Measured properties

La0.5Ca0.5MnO3 (approximate, on cooling; antiferromagnetic at lower temperature) was studied experimentally, and its Curie temperature equals 225 K.